Experimental results

composition, source, saturation magnetostriction [10⁻⁶]
"Fe3O4 (spinel, along [100])", measured, -19
"Ni0.792Fe0.208 (80 wt% Ni, along [111])", measured, 0
"CrO2 (P42/mnm, rutile)", measured, 5
"Y3Fe4.52Sc0.48O12 (garnet, along [111], 77 K)", measured, -3.2
"Fe0.894Si0.106 (along [100], 77 K)", measured, -7
Fe0.5Co0.5 (along [100]), measured, 150
"(MnO)35(MgO)22(Fe2O3)43 (nominal oxide composition, along [111], 300 K)", measured, -11.4
"CoFe (Pm-3m, CsCl type (B2), atomically ordered, approximate, along [100])", measured, 140
Fe0.8Si0.2 (α (bcc)), measured, -6
"Fe (bcc, along [100], 298 K)", measured, 24
"Fe73Cr10B17 (amorphous, melt-spun metallic glass, 298 K)", measured, 3
"Fe7S8 (C2/c, monoclinic pyrrhotite, approximate)", measured, 10